Laboratory data

When KH (at 589 nm, 298 K) is measured, the refractive index is 1.453.
When Na(NH4)HPO4(H2O)4 (at 589 nm, stercorite, least principal value, 298 K) is measured, the refractive index is 1.439.
Researchers measured AlP (F-43m, at 520 nm, zincblende) and found that its refractive index is 3.
Researchers measured Na2SiO3 (at 589 nm, monoclinic, least principal value) and found that its refractive index is 1.518.
Researchers measured W (at 729 nm) and found that its refractive index is 3.84.
Researchers measured RbH2PO4 (at 633 nm, in the basal plane) and found that its refractive index is 1.5053.
Researchers measured Au (at 600 nm) and found that its refractive index is 0.28.
When Na2Ca2Si9Al6O30(H2O)8 (at 589 nm, mesolite, least principal value, 298 K) is measured, the refractive index is 1.5048.